compound, source, thermal conductivity [W/(m K)]
"Al2SiO4F2 (topaz, natural mineral, 273 K)", experimental, 23.4
TiO2 (373 K), experimental, 6.53